Band gap
- lead hexaselenohypodiphosphate: 1.88 eV
- PdPAs: 0.45 eV
- iridium diphosphide (IrP2): 1.1 eV
- CeORuP: 0 eV